- ZrC (298.15 K): heat capacity (experimental) 37.899 J/(mol K)
- NiS (273 K): heat capacity (experimental) 44 J/(mol K)
- Na (Im-3m, bcc, 293 K): heat capacity (experimental) 28.37 J/(mol K)
- Pb (294 K): heat capacity (experimental) 26.2 J/(mol K)
- NaAlSi2O6 (C2/c, jadeite, 298 K): heat capacity (experimental) 160 J/(mol K)
- CdBr2 (hexagonal): heat capacity (experimental) 76.7 J/(mol K)
- Zn (273 K): heat capacity (experimental) 24.91 J/(mol K)
- Pt (Fm-3m, fcc, 298 K): heat capacity (experimental) 25.63 J/(mol K)